Laboratory data

TiB2 (P6/mmm, AlB2 type, 1273 K) was studied experimentally, and its resistivity equals 60 μΩ cm.

Au (Fm-3m, fcc, 293 K) was studied experimentally, and its resistivity equals 2 μΩ cm.

As measured, ZrC (Fm-3m, NaCl type (B1), 1273 K) is found to have a resistivity of 137 μΩ cm.

As measured, Ti0.946Al0.054 (polycrystal, as-cast, 77.3 K) is found to have a resistivity of 70 μΩ cm.

Au (electrical conductivity, DC, 298 K) was studied experimentally, and its resistivity equals 2.2 μΩ cm.

Pu was studied experimentally, and its resistivity equals 148 μΩ cm.

As measured, Cr0.98Pd0.02 (electrical conductivity, 373 K) is found to have a resistivity of 21 μΩ cm.

Mo (electrical conductivity, 300 K) was studied experimentally, and its resistivity equals 5.3 μΩ cm.

As measured, Cu (polycrystal, d.c., drawn waveguide metal) is found to have a resistivity of 1.8 μΩ cm.

As measured, Al0.9448Mg0.0552 (300 K) is found to have a resistivity of 5.4 μΩ cm.

As measured, W (ideal pure strain-free limit, residual resistivity subtracted, 273 K) is found to have a resistivity of 4.9 μΩ cm.

As measured, Cu (annealed copper, IACS standard value, 293 K) is found to have a resistivity of 1.7 μΩ cm.

Pd0.5Ag0.5 was studied experimentally, and its resistivity equals 31 μΩ cm.

Fe0.738Al0.090Si0.173 was studied experimentally, and its resistivity equals 80 μΩ cm.

TiC (ceramic, specific gravity 4.5, 293 K) was studied experimentally, and its resistivity equals 50 μΩ cm.

As measured, NbBe12 (300 K) is found to have a resistivity of 56 μΩ cm.

Cu0.5082Au0.4918 (350 K) was studied experimentally, and its resistivity equals 15 μΩ cm.

V (Im-3m, bcc, ideal resistivity, impurity part subtracted, 273.15 K) was studied experimentally, and its resistivity equals 18 μΩ cm.

As measured, Ag (150 K) is found to have a resistivity of 0.73 μΩ cm.

As measured, PtCo (annealed, partially ordered magnet alloy, approximate) is found to have a resistivity of 25 μΩ cm.

As measured, Mo (Im-3m, bcc, 2600 K) is found to have a resistivity of 72 μΩ cm.

As measured, Rh (polycrystal, 78.2 K) is found to have a resistivity of 0.46 μΩ cm.

Po (residual resistivity subtracted, 273.15 K) was studied experimentally, and its resistivity equals 42 μΩ cm.

Ag (295 K) was studied experimentally, and its resistivity equals 1.6 μΩ cm.